Experimental results

## W2C (hcp, in equilibrium with W)
Lab-measured results
unit cell: a = 2.99 Å, c = 4.69 Å

## Tb2Rh3Sn5
Lab-measured results
unit cell: a = 4.41 Å, b = 26.22 Å, c = 7.17 Å

## TlNO3 (orthorhombic)
Lab-measured results
unit cell: b = 12.27 Å

## CuZn2InS4 (F-43m, sphalerite type)
Lab-measured results
unit cell: a = 5.47 Å

## Ni2P (C22 type)
Lab-measured results
unit cell: a = 5.86 Å, c = 3.37 Å

## Pb10(GeO4)4(CrO4)2 (P63/m, apatite)
Lab-measured results
unit cell: a = 10.11 Å, c = 7.43 Å

## Au49.7In35.4Ce14.9 (1/1 approximant, Tsai-type)
Lab-measured results
unit cell: a = 15.28 Å

## K4GeP4S12 (monoclinic)
Lab-measured results
unit cell: a = 12.17 Å, b = 7.84 Å, c = 23.18 Å

## Co(NH3)5(H2O)I3 (J2_1 or related)
Lab-measured results
unit cell: a = 10.82 Å

## Tb2O3 (monoclinic)
Lab-measured results
unit cell: a = 13.92 Å, b = 3.54 Å, c = 8.65 Å

## CoF3 (R-3c, VF3 type)
Lab-measured results
unit cell: a = 5.04 Å, c = 13.22 Å

## CuGaSiTe4 (tetragonal)
Lab-measured results
unit cell: a = 6 Å, c = 5.91 Å

## BiAl3(PO4)2(OH)6 (waylandite)
Lab-measured results
unit cell: a = 7.01 Å

## AgAsS2 (smithite)
Lab-measured results
unit cell: a = 15.19 Å, b = 7.78 Å, c = 17.23 Å

## NaMnPO4 (natrophilite)
Lab-measured results
unit cell: a = 6.33 Å, b = 10.54 Å, c = 4.98 Å

## AlB2
Lab-measured results
unit cell: a = 3 Å, c = 3.25 Å

## Cu (fcc)
Lab-measured results
unit cell: a = 3.6 Å

## Zn(HSeO3)2(H2O)2 (earlier cell setting, described as ZnSe2O5·3H2O)
Lab-measured results
unit cell: b = 6.89 Å, c = 8.38 Å

## H2O (ice, 90 K)
Lab-measured results
unit cell: a = 4.47 Å, c = 7.29 Å

## N2H5NO3 (solid, monoclinic)
Lab-measured results
unit cell: a = 11.23 Å, b = 11.73 Å

## InGaZnO4 (R-3m, (1,1)-type)
Lab-measured results
unit cell: c = 26.13 Å

## Hf3S4 (Fd-3m, NaCl type superstructure)
Lab-measured results
unit cell: a = 10.18 Å

## Ce0.99Co4Sb9.65Ge2.51 (powder, filled skutterudite)
Lab-measured results
unit cell: a = 8.94 Å

## La2O2Se (P-3m1, hexagonal La2O3 type)
Lab-measured results
unit cell: a = 4.07 Å, c = 7.12 Å